Laboratory data

Task: give the experimental result for FeSiO3 (ferrosilite, orthorhombic pyroxene, 298 K).
Answer: elastic constant C12 84 GPa